Values from experiment

[lab-measured] ZnS (sphalerite, 298 K): standard entropy = 58.7 J/(mol K)
[lab-measured] BaCrO4 (298 K): standard entropy = 151.9 J/(mol K)
[lab-measured] P (amorphous, 298 K): standard entropy = 23 J/(mol K)
[lab-measured] ThO2 (298 K): standard entropy = 65.3 J/(mol K)
[lab-measured] Dy (α, 298 K): standard entropy = 74.894 J/(mol K)
[lab-measured] Sb (rhombohedral, 298 K): standard entropy = 45.69 J/(mol K)
[lab-measured] SbCl3 (298 K): standard entropy = 187.1 J/(mol K)
[lab-measured] KBH4 (cubic): standard entropy = 107 J/(mol K)
[lab-measured] KOH (298 K): standard entropy = 78.87 J/(mol K)
[lab-measured] Ta2O5 (β, 298 K): standard entropy = 143.1 J/(mol K)
[lab-measured] Cu2O (298 K): standard entropy = 93.93 J/(mol K)
[lab-measured] Co(OH)2 (trigonal): standard entropy = 82 J/(mol K)